Researchers measured Ge (cubic, 298 K) and found that its linear thermal expansion coefficient is 5.9 10⁻⁶/K.
When InN (P63mc, wurtzite, along a, 190 K) is measured, the linear thermal expansion coefficient is 3.4 10⁻⁶/K.
Researchers measured LaB6 (Pm-3m, D2_1 type, 298 K) and found that its linear thermal expansion coefficient is 5.6 10⁻⁶/K.
Researchers measured Ni (876 K) and found that its linear thermal expansion coefficient is 17.25 10⁻⁶/K.
Researchers measured Fe (Im-3m, alpha, bcc) and found that its linear thermal expansion coefficient is 11.76 10⁻⁶/K.
Researchers measured CuO (293 to 973 K) and found that its linear thermal expansion coefficient is 6.5 10⁻⁶/K.
Researchers measured AlN (powder, along a, 298 K) and found that its linear thermal expansion coefficient is 2.9 10⁻⁶/K.
Researchers measured Al6Si2O13 (ceramic, mullite, 293 to 473 K) and found that its linear thermal expansion coefficient is 4 10⁻⁶/K.